Experimental results

By experiment, one obtains for CO2 (solid) a density of 1.568 g/cm³.
By experiment, one obtains for CdAl2Te4 (structure assignment uncertain) a density of 5.1 g/cm³.
By experiment, one obtains for Bi0.85Gd0.15FeO3 (ceramic, X-ray density, nominal composition, minor impurity phases present) a density of 8.365 g/cm³.
Measurements on Yb2Se3 (orthorhombic) yield a density of 7.33 g/cm³.
By experiment, one obtains for Al2O3 (R-3c, corundum, approximate) a density of 4 g/cm³.
Measurements on Mg2Ni (Mg2Ni type) yield a density of 3.46 g/cm³.
Measurements on Mn3Al2Si3O12 (Ia-3d, spessartine garnet, natural gem) yield a density of 4.16 g/cm³.
By experiment, one obtains for Ca (listed as specific gravity) a density of 1.55 g/cm³.
By experiment, one obtains for C (graphite, 293 K) a density of 2.266 g/cm³.
By experiment, one obtains for Fe (473 K) a density of 7.74 g/cm³.
Measurements on (ZrO2)0.8893(Yb2O3)0.1107 yield a density of 6.7648 g/cm³.
Measurements on FeNi2S4 (violarite, 298 K) yield a density of 4.725 g/cm³.
Measurements on Pb3(AsO4)2 (298 K) yield a density of 7.3 g/cm³.
By experiment, one obtains for Lu (given as specific gravity) a density of 9.835 g/cm³.
Measurements on NiO (293 K) yield a density of 6.66 g/cm³.
By experiment, one obtains for Mg3Bi2(NO3)12(H2O)24 (289 K) a density of 2.32 g/cm³.